- Cr11Ge19 (Mn11Si19 type): Curie temperature (measured) 91 K
- YCo3 (crystalline compound): Curie temperature (measured) 301 K
- Gd0.20Er0.80NiAl (upper of several magnetic transitions): Curie temperature (measured) 21 K
- Cr2Ge2Te6 (exfoliated bilayer, in 0.075 T field, approximate): Curie temperature (measured) 30 K
- EuS: Curie temperature (measured) 16.7 K
- CePd2Si (Pnma, Fe3C type): Curie temperature (measured) 2.3 K
- La0.75Ca0.25MnO3 (approximate): Curie temperature (measured) 225 K
- Y2.5Gd0.5Fe4GaO12 (film, garnet, approximate, nominal composition, LPE film on GGG): Curie temperature (measured) 400 K
- LaFe11.4Si1.6H1.5 (NaZn13 type): Curie temperature (measured) 323 K
- Rb(Zn0.80Li0.15Mn0.05)4As3 (P4/mmm, polycrystal, nominal composition, approximate, from M(T) at 500 Oe): Curie temperature (measured) 25 K
- Dy2Co7B3: Curie temperature (measured) 340 K
- Ni0.802Pt0.198 (polycrystal, annealed at 1273 K, slowly cooled; magnetic transition point): Curie temperature (measured) 458 K
- Pr5Co19B6: Curie temperature (measured) 380 K
- Co2MnGe (Fm-3m, L2_1): Curie temperature (measured) 905 K
- YPrFe17 (rhombohedral): Curie temperature (measured) 290 K
- MnFeF5(H2O)2 (ferrimagnetic ordering, printed as T_N): Curie temperature (measured) 39.5 K
- Fe0.512Ni0.488 (approximate, well-annealed): Curie temperature (measured) 790 K
- Mg1.6Fe1.1Sb0.3O4 (Fd-3m, polycrystal, spinel): Curie temperature (measured) 370 K
- CrSiTe3: Curie temperature (measured) 33 K
- Dy (antiferromagnetic to ferromagnetic transition): Curie temperature (measured) 85 K
- Ba2Co2Fe12O22 (Y-type hexaferrite): Curie temperature (measured) 600 K
- La1.2Sr1.8Mn2O7 (I4/mmm, ceramic, Sr3Ti2O7 type, from magnetisation at 0.1 T): Curie temperature (measured) 135 K
- Gd2Fe17 (approximate): Curie temperature (measured) 479 K
- HoCu3Fe4O12 (perovskite, ferrimagnetic, approximate): Curie temperature (measured) 240 K